Measured properties

Researchers measured SnTaS2 (layer intercalation compound, relative to BaSnO3, for Sn, 78 K) and found that its isomer shift is 3.13 mm/s.